Measured properties

Experiments find that LiClO4(H2O) (congruent, monohydrate) has a melting point of 149 °C.